Reported measurements

Gd5Si2Ge2 (monoclinic, in 5.6 T field, 4.5 K) | measured | saturation moment per atom 4.1 μB
Cr2Ge2Te6 (film, MBE film 6-36 nm thick, possibly slightly Ge-deficient, 2 K) | measured | saturation moment per atom 0.48 μB
Ni52.5Mn24.5Ga23 (spontaneous moment from magnetization) | measured | saturation moment per atom 0.94 μB
Co2NbGa (at 4.2 or 5 K) | measured | saturation moment per atom 0.35 μB
Co (crystalline) | measured | saturation moment per atom 1.7 μB
Bi0.9Nd0.1FeO3 (rhombohedral, weak ferromagnetic moment, approximate, after thermomagnetic annealing, 298 K) | measured | saturation moment per atom 0.0006 μB
FeGe (P213, film, B20, field-saturated helimagnet, sputtered film on MgO(001), 20 K) | measured | saturation moment per atom 0.39 μB
Dy0.4Er0.6Al2 (4.2 K) | measured | saturation moment per atom 2.6 μB
Mn3Ga (P63/mmc, Ni3Sn type (D0_19), from saturation magnetization, 0 K) | measured | saturation moment per atom 0.015 μB
Ni2MnSb (Fm-3m, L2_1) | measured | saturation moment per atom 0.88 μB
Ba5.4(Mg1.3Zn0.7)Ti2.9Fe11.7O31 (18H hexagonal ferrite, extrapolated to 0 K and infinite field, 0 K) | measured | saturation moment per atom 0.24 μB
La0.60Sr0.40Fe0.05Mn0.95O3 (perovskite, maximum field 2 T, 10 K) | measured | saturation moment per atom 0.62 μB
Fe1.67Ge (P63/mmc, β, B8_2 (Ni2In type), extrapolated to 0 K, per Fe atom, 0 K) | measured | saturation moment per atom 0.87 μB
NiFeAlO4 (spinel) | measured | saturation moment per atom 0.081 μB
MnP (Pnma, B31, 2S per Mn from saturation magnetization) | measured | saturation moment per atom 0.6 μB
Co (film, fcc, 18 Å film, Cu/Co/Cu(001), 4 K) | measured | saturation moment per atom 1.8 μB
CuCr2Se4 (Fd-3m, normal spinel) | measured | saturation moment per atom 0.71 μB
Gd3Fe5O11.4F0.6 (Ia-3d, garnet, extrapolated to 0 K, 0 K) | measured | saturation moment per atom 0.85 μB
Sc3In | measured | saturation moment per atom 0.05 μB
Fe3O4 (magnetite, saturation moment per formula unit) | measured | saturation moment per atom 0.58 μB
Li0.5Fe1.75Ga0.75O4 (quenched from 1200 °C, 78 K) | measured | saturation moment per atom 0.44 μB
FePd (P4/mmm, CuAu type, ordered state, 0 K) | measured | saturation moment per atom 1.5 μB
Ni0.9841Rh0.0159 (from spontaneous magnetization) | measured | saturation moment per atom 0.63 μB
Mn0.945Co1.055Ge (Pnma, polycrystal, TiNiSi type, at 7 T, 5 K) | measured | saturation moment per atom 1.2 μB